Some typical values of the band gap are 1.9 eV for Y₂Ti₂O₅S₂, 0 eV for YPt₂B₂C, 2.41 eV for CsZnYSe₃ and 1.21 eV for YMn₂O₅.